Laboratory data

Researchers measured (TaNb)0.7(HfZrTi)0.5 (Im-3m, bcc) and found that its superconducting temperature is 7.2 K. When Nb0.9848O0.0152 (1.52 at.% interstitial O, quenched from 1000 C) is measured, the superconducting temperature is 8 K. When KHgC4 (stage 1) is measured, the superconducting temperature is 0.73 K. Researchers measured TlBa2Ca2Cu3O9 (Tl 1223) and found that its superconducting temperature is 110 K. Researchers measured Mo6Te5I3 and found that its superconducting temperature is 2.4 K. When NaFeAs (P4/nmm, anti-PbFCl type, filamentary superconductivity, low volume fraction) is measured, the superconducting temperature is 9 K. When TlBa2Ca3Cu4O11 (Tl1234, oxygen-deficient) is measured, the superconducting temperature is 121 K. Researchers measured (Nb0.7Mo0.3)3Al (Pm-3n, Cr3Si type) and found that its superconducting temperature is 8.3 K. Researchers measured YBa2Cu4O8 (approximate maximum) and found that its superconducting temperature is 80 K. When Cr0.01V0.99 (Im-3m, A2, solid solution) is measured, the superconducting temperature is 4.8 K. Researchers measured LaFeAsO0.85F0.15 (polycrystal) and found that its superconducting temperature is 26 K. When PbMo5.4Nb0.6S8 (nominal composition, Nb site uncertain) is measured, the superconducting temperature is 14.2 K.